For AsSBr, the energy gap is 2.5 eV.

AgBr is a semiconductor. Its energy gap is about 2.6 eV.

Rb3Bi2Br9 is characterized by an energy gap of 2.62 eV.

NbBr5 possesses an energy gap of 2.0 eV.